composition, source, Néel temperature [K]
"UN (Fm-3m, NaCl type)", lab-measured, 53
Dy2O2SO4 (powder), lab-measured, 8.1
CsNiCl3 (upper of two transitions), lab-measured, 4.7
Pr0.5Dy0.5Ni2B2C, lab-measured, 5